Some typical values of the band-gap energy are 1.23 eV for CuGaTe2 and 2.0 eV for EuTe.